Measured properties

Q: What static permittivity has been measured for Bi4(SiO4)3 (ceramic, at 15 GHz, tape sintered at 900 C)?
A: 13.